Reported measurements

Q: What bond length has been measured for MnSiO3 (clinopyroxene, tetrahedron mean, site SiB, for Si-O)?
A: 1.637 Å.

Q: What bond length has been measured for Ti2Nb6Cl14O4 (mean within Nb6 cluster, for Nb-Nb)?
A: 2.9216 Å.

Q: What bond length has been measured for V2O3 (R-3c, corundum type, for V-O)?
A: 1.96 Å.

Q: What bond length has been measured for K2Mo8O16 (Mo(2)-O(1), regular clusters, for Mo-O)?
A: 2.047 Å.

Task: give the experimental result for AlPO4(H2O)1.5 (Pbca, mean for octahedral Al(2), for Al-O).
Answer: bond length 1.884 Å

Task: give the experimental result for SrTe (Fm-3m, NaCl type, for Sr-Te).
Answer: bond length 3.324 Å

Q: What bond length has been measured for Al2O3 (shorter of two Al-O distances, for Al-O)?
A: 1.856 Å.

Q: What bond length has been measured for CuCl (F-43m, zincblende, for Cu-Cl)?
A: 2.341 Å.